Laboratory data

Experiment gives KMn8O16 (C2/m, cryptomelane) a density of 4.3 g/cm³.

Experiment gives Cu2S (high-chalcocite, hexagonal, form II, 425 K) a density of 5.8 g/cm³.

Experiments find that N2 (solid) has a density of 1 g/cm³.

Experiment gives B (R-105 (rhombohedral)) a density of 2.4 g/cm³.

Experiment gives KI (initial density of shock-compression sample) a density of 3.1 g/cm³.

Experiments find that NaFe3Al6(BO3)3Si6O18(OH)4 (R3m, schorl, calculated from cell) has a density of 3.3 g/cm³.

Experiment gives Ta6S a density of 15 g/cm³.

Experiments find that SiO2 (amorphous, lechatelierite (silica glass)) has a density of 2.2 g/cm³.